Reported measurements

Q: What unit cell has been measured for TiO2 (I41/amd, anatase)?
A: a = 3.785 Å, c = 9.514 Å.

Q: What unit cell has been measured for HoFe3H3.6?
A: a = 5.316 Å, c = 26.39 Å.

Q: What unit cell has been measured for TiN (cubic)?
A: a = 4.244 Å.

Q: What unit cell has been measured for V4Al23 (P63/mmc, V4Al23 type)?
A: a = 7.693 Å, c = 17.04 Å.

Task: give the experimental result for KAlSiO4 (orthorhombic).
Answer: unit cell a = 9.013 Å, b = 15.673 Å, c = 8.574 Å

Q: What unit cell has been measured for MnSn(OH)6 (Pn-3m, wickmanite)?
A: a = 7.873 Å.

Task: give the experimental result for Tl2Pt3TaS6 (hexagonal).
Answer: unit cell a = 11.84 Å, c = 18.91 Å

Q: What unit cell has been measured for InGaCoO4 (R-3m, (1,1)-type)?
A: a = 3.309 Å.

Q: What unit cell has been measured for K2Cr2O7 (α)?
A: a = 7.5 Å, b = 13.4 Å, c = 7.38 Å.

Task: give the experimental result for NH4HCO3 (orthorhombic).
Answer: unit cell a = 7.26 Å, b = 10.71 Å, c = 8.75 Å

Q: What unit cell has been measured for Rb7Np6F31 (R-3)?
A: a = 15.24 Å, c = 10.62 Å.

Task: give the experimental result for Nb2Mn4O9 (P-3c1, Nb2Mn4O9 type).
Answer: unit cell a = 5.335 Å, c = 14.32 Å